Experimental results

As measured, PH4I (298 K) is found to have a formation enthalpy of -16.7 kcal/mol.

PdBr2 was studied experimentally, and its formation enthalpy equals -25 kcal/mol.